Mg (atomisation enthalpy) by measurement -> cohesive energy 148 kJ/mol
Nd (hexagonal, heat of sublimation, 298 K) by measurement -> cohesive energy 328.8 kJ/mol
Sb (0 K) by measurement -> cohesive energy 264 kJ/mol
Pb (extrapolated to the melting point) by measurement -> cohesive energy 193 kJ/mol
Nd (enthalpy of atomization at room temperature, 298 K) by measurement -> cohesive energy 328 kJ/mol
Sb (standard enthalpy of atomisation, 298 K) by measurement -> cohesive energy 262 kJ/mol
U (enthalpy of atomization at 298 K, from standard state, 298 K) by measurement -> cohesive energy 527 kJ/mol
Au (standard atomisation enthalpy at 298 K, 298.15 K) by measurement -> cohesive energy 347.2 kJ/mol
Rh (sublimation enthalpy at 25 C, 298 K) by measurement -> cohesive energy 577 kJ/mol
C (standard enthalpy of atomisation, not 0 K, 298 K) by measurement -> cohesive energy 716.67 kJ/mol
Cs (sublimation enthalpy to atoms) by measurement -> cohesive energy 76.5 kJ/mol
Cu (enthalpy of formation of monatomic gas at 298 K, 298 K) by measurement -> cohesive energy 337.6 kJ/mol